[experimental] Fe0.8155Cr0.1845 (for Cr, 1173 to 1673 K): activation energy of diffusion = 52.5 kcal/mol